composition & method & cohesive energy [kJ/mol] \\
\hline
Na (Im-3m, bcc, sublimation enthalpy at 298 K, 298 K) & experiment & 107.5 \\
C (atomization enthalpy at 298 K, 298 K) & experiment & 716.7 \\
Ho (enthalpy of atomization) & experiment & 303 \\
Sb (0 K) & experiment & 264 \\
Lu (enthalpy of atomisation at 298 K, not 0 K, 298 K) & experiment & 427.6 \\
Yb (sublimation (atomisation) enthalpy) & experiment & 159 \\
Al2O3 (enthalpy of atomization) & experiment & 3060 \\
Co3O4 (atomisation enthalpy at 298 K, 298.15 K) & experiment & 3162 \\
Si (heat of sublimation at 25 C, 298 K) & experiment & 450.1 \\
Fe (heat of atomization) & experiment & 406 \\
C (standard atomisation enthalpy) & experiment & 715 \\
Si (enthalpy of atomization at 298 K, 298 K) & experiment & 439 \\
YN & experiment & 1197 \\
Ti (P63/mmc, hcp, standard enthalpy of atomization, 298 K) & experiment & 470 \\
Hf (standard enthalpy of vaporization to monatomic gas at 298 K, 298 K) & experiment & 618 \\
Tm (atomisation enthalpy at 298 K, 298 K) & experiment & 232.2 \\
Li (atomization enthalpy of standard state, 298 K) & experiment & 161.5 \\
Ar (solid, sublimation enthalpy at or near melting point) & experiment & 7.5 \\
Ge (Fd-3m, diamond) & experiment & 373.88 \\
S (enthalpy of formation of gaseous atoms at 298 K, 298 K) & experiment & 277 \\
Al & experiment & 323 \\
La (enthalpy of atomisation at 298.15 K, 298.15 K) & experiment & 431 \\
Re (enthalpy of atomization at 298 K, 298 K) & experiment & 769.9 \\
Cd (γ, standard enthalpy of atomization, not 0 K) & experiment & 112.01 \\
Gd (0 K) & experiment & 400 \\
Rb (standard enthalpy of sublimation) & experiment & 86.1 \\
Rh (standard enthalpy of atomization) & experiment & 557 \\
Au (enthalpy of atomization at 298 K, 298 K) & experiment & 368 \\
Pr (atomisation enthalpy at 298.15 K, 298 K) & experiment & 355.6 \\
S (S8 molecular solid, heat of atomization) & experiment & 280 \\
Be (heat of atomization) & experiment & 324 \\
Cs (enthalpy of atomization at 298 K, 298 K) & experiment & 76.06 \\